Experiment gives BN (powder, hexagonal, converted to 0 K, heterogeneous surface, for C6H14) a heat of adsorption of 12.4 kcal/mol. Experiment gives Cu (catalyst, differential heat constant with coverage, for NH3, 273 to 293 K) a heat of adsorption of 8 kcal/mol.